Measurements on Na2Al2Si3O10(H2O)2 (natrolite, mean over T2 tetrahedron, for Si-O) yield a bond length of 1.625 Å. By experiment, one obtains for Y2O3 (Ia-3, Mn2O3 type, mean distance, six-coordinate metal, for Y-O) a bond length of 2.27 Å.